Experimental results

composition & method & zone-centre TO phonon [cm⁻¹] \\
\hline
CaF2 (Fm-3m, fluorite, 298 K) & experiment & 266 \\
GaN (P63mc, film, wurtzite, E1, 2 um film on sapphire, 298 K) & experiment & 561 \\
InAs (F-43m, zincblende, 4.2 K) & experiment & 218.9 \\
KI (Fm-3m, film, NaCl structure, 200 K) & experiment & 105.5 \\
Si (substrate Raman peak) & experiment & 520.7 \\
Ge (table mostly at 300 K) & experiment & 303 \\
InN (F-43m, zincblende, 300 K) & experiment & 457 \\
MgO & experiment & 396.1 \\